Experimental results

[measured] CuCl (γ): static permittivity = 7.9